Values from experiment

formula	unit cell (experimental)
DyNi0.6Ga1.4 (KHg2 type)	a = 6.984 Å, b = 4.323 Å, c = 7.467 Å
Ag8GeS6 (orthorhombic)	a = 15.129 Å, b = 7.456 Å, c = 10.553 Å
GdZn (Pm-3m, powder, CsCl type, 302 K)	a = 3.6 Å
NbB (CrB type)	b = 8.713 Å
Ba2Al4(CO3)4(OH)8(H2O)3 (dresserite)	a = 9.27 Å, b = 16.83 Å, c = 5.63 Å
CrO1.719F0.281 (P42/mnm, rutile)	a = 4.458 Å, c = 2.927 Å
Ca(H2PO4)2(H2O) (triclinic)	c = 6.51 Å
SiC (β, isometric)	a = 4.359 Å